Experimental results

As measured, Fe2TiO4 (ulvospinel) is found to have a density of 4.8 g/cm³.
As measured, ZnSe (zincblende, 300 K) is found to have a density of 5.3 g/cm³.
As measured, Zr (at STP) is found to have a density of 6.5 g/cm³.
As measured, CoAsS (cobaltite, from specific gravity) is found to have a density of 6.3 g/cm³.
As measured, NiSeO4(H2O)6 (P41212, tetragonal) is found to have a density of 2.3 g/cm³.
As measured, K2LaBr5 (Ce-doped) is found to have a density of 3.9 g/cm³.
As measured, Ba(Ca0.5Te0.5)O3 (perovskite-type) is found to have a density of 6 g/cm³.
As measured, Mn2Fe(CN)6(H2O)8 (monoclinic, from measured lattice constants) is found to have a density of 1.8 g/cm³.
As measured, TeO2 (α (paratellurite)) is found to have a density of 6 g/cm³.
Ho4S3(Si2O7) (tetragonal, from X-ray lattice parameters) was studied experimentally, and its density equals 6.7 g/cm³.
LiNbO3 (point group 3m) was studied experimentally, and its density equals 4.7 g/cm³.
As measured, Al5(CO3)(OH)13(H2O)5 (scarbroite, calculated from unit cell) is found to have a density of 2 g/cm³.
As measured, CaF2 (fluorite) is found to have a density of 3.1 g/cm³.
CoO (fcc) was studied experimentally, and its density equals 6.5 g/cm³.
As measured, PbAl3(AsO4)2(OH)5(H2O) (philipsbornite) is found to have a density of 4.3 g/cm³.
NbSe3 (Pm, monoclinic) was studied experimentally, and its density equals 6.4 g/cm³.